bismuth selenoiodide (BiSeI)
Bandgap: 1.32 eV

Bi₃Fe
Bandgap: 0 eV

bismuth orthogermanate
Bandgap: 4.1 eV

bismuth tetratitanate (Bi₂Ti₄O₁₁)
Bandgap: 3.24 eV